By experiment, one obtains for Bi (at 257.3 nm, bulk metal) a refractive index of 0.99. By experiment, one obtains for CsI (Tl-doped) a refractive index of 1.79. By experiment, one obtains for CdS (at 1500 nm) a refractive index of 2.3. By experiment, one obtains for BeAl2O4 (at 589 nm, chrysoberyl, mean of highest and lowest indices) a refractive index of 1.75. By experiment, one obtains for Ge (Fd-3m, at 1800 nm, diamond cubic, 298 K) a refractive index of 4.134. By experiment, one obtains for InP (at 589 nm) a refractive index of 3.54. Measurements on BeAlSiO4(OH) (at 589 nm, euclase, greatest principal value) yield a refractive index of 1.677. Measurements on MnSO4(H2O)4 (at 589 nm, monoclinic, greatest principal value) yield a refractive index of 1.522. By experiment, one obtains for Na2B5O8(OH)(H2O)2 (Pna21, at 589 nm, nasinite, middle principal value) a refractive index of 1.512. By experiment, one obtains for Ca7(SiO4)3F1.4(OH)0.6 (Pnma, at 589 nm, fluorchegemite, middle principal value) a refractive index of 1.615. By experiment, one obtains for BN (h-BN, in the visible, in the basal plane) a refractive index of 2.13. By experiment, one obtains for Cu(ClO4)2(H2O)6 (at 589 nm, greatest principal value) a refractive index of 1.522. By experiment, one obtains for K2NaAlF6 (at 589 nm, elpasolite) a refractive index of 1.376. Measurements on SiO2 (amorphous, film, at 550 nm, coating material, approximate wavelength (visible)) yield a refractive index of 1.46. By experiment, one obtains for SiO2 (amorphous, film, at 632.8 nm, thermally grown at 1000 °C) a refractive index of 1.46. Measurements on Ca3Cr2Si3O12 (Ia-3d, at 589 nm, garnet (uvarovite)) yield a refractive index of 1.85. By experiment, one obtains for Al2O3 (sapphire, transparent range, rounded) a refractive index of 1.7. Measurements on CaPd(CN)4(H2O)5 (at 589 nm, greatest principal value) yield a refractive index of 1.639. Measurements on Mn (at 668 nm) yield a refractive index of 2.62. Measurements on CaCO3 (at 589 nm, orthorhombic, greatest principal value, 298 K) yield a refractive index of 1.685. By experiment, one obtains for KF(H2O)2 (Pmc21, at 589 nm, orthorhombic, middle principal value) a refractive index of 1.352. Measurements on Ca2ZnSi2O7 (P-421m, at 589 nm, hardystonite, in the basal plane) yield a refractive index of 1.669. By experiment, one obtains for Cs2(UO2)2V2O8 (at 589 nm, synthetic anhydrous analogue of margaritasite, greatest principal value) a refractive index of 2.79. Measurements on MnSiO3 (at 589 nm, rhodonite, greatest principal value) yield a refractive index of 1.747.